Values from experiment

| compound | resistivity [μΩ cm], experimental |
|---|---|
| Mg (hexagonal, 273 K) | 4 |
| Mg (cph) | 3.9 |
| Al (Fm-3m, fcc) | 2.45 |
| Cu0.854Zn0.146 (0% cold work) | 4.52 |